Experimental results

composition & method & static permittivity \\
\hline
LiNbO3 (unclamped, along c) & experiment & 30 \\
Ta2O5 (film, wet anodized) & experiment & 25 \\
Al2O3 (rhombohedral, along c, 298 K) & experiment & 11.54 \\
K0.5Na0.5NbO3 (doped with 0.5% Sr) & experiment & 330 \\
U4O9 (at 9.4 GHz, low temperature) & experiment & 70 \\
PrAlO3 (ceramic, rhombohedral perovskite, microwave (X-band), sintered up to 97% dense, 298 K) & experiment & 19.08 \\
CaLa4Ti4O15 (ceramic, at microwave frequencies) & experiment & 41.1 \\
Al2O3 (alumina microwave substrate) & experiment & 10 \\
Ba3.948Sr0.252Sm9.2Ti18O54 (ceramic, microwave frequency) & experiment & 80.2 \\
NdAlO3 (ceramic, at 10 GHz) & experiment & 22.3 \\
Ba2ZnWO6 (ceramic, at 6.8 GHz, sintered at 1330 C) & experiment & 29.1 \\
ZnTe (clamped) & experiment & 10.1 \\
Ba0.917Ca0.083TiO3 (ceramic, poled, along poling axis, clamped (constant strain), low signal, 298 K) & experiment & 910 \\
KH2PO4 (tetragonal, point group -42m, clamped, along c) & experiment & 21 \\
Zn1.8Ti0.64Zr0.16Fe0.4O4 (α) & experiment & 34 \\
Pb0.76Ca0.24TiO3 (ceramic, perovskite, along polarisation direction) & experiment & 220 \\
InSb (cubic) & experiment & 17.9 \\
Pb0.988(Ti0.48Zr0.52)0.976Nb0.024O3 (ceramic, tetragonal perovskite, free, parallel to poling axis) & experiment & 1700 \\
NaNO3 (at 100 kHz, 292 K) & experiment & 6.85 \\
Al2O3 (ceramic, 99% alumina ceramic, at 1 MHz) & experiment & 9.7 \\
LiGaO2 (orthorhombic, point group mm2, unclamped (constant stress), along b) & experiment & 6.18 \\
Ta2O5 (film, rf-sputtered gate insulator, room-temperature process) & experiment & 20.3 \\
Na0.91Bi0.09Nb0.91Zn0.045Ti0.045O3 (ceramic) & experiment & 1070 \\
Bi4Ti2.985(Cu0.3333Ta0.6667)0.015O12 (ceramic, at 100 kHz, 298 K) & experiment & 120 \\
NH4H2PO4 (constant strain (clamped), along c) & experiment & 14 \\
SrTiO3 (standard pure crystal, 300 K) & experiment & 360 \\
Mg3B7O13Cl (boracite, epsilon11 component, at 500 kHz, 298 K) & experiment & 14.1 \\
BaSO4 (barite, along principal axis 2) & experiment & 13.2 \\
Ce2Zr2.94Ba0.02Nb0.04(MoO4)9 (R-3c, ceramic, trigonal, microwave frequency, sintered at 675 C) & experiment & 10.41 \\
LiNbO3 (clamped, congruent, 1.5 mol% ZrO2, along c, 298 K) & experiment & 29.5 \\
BaTiO3 (perovskite) & experiment & 1100 \\
ZrO2 (film) & experiment & 19.8 \\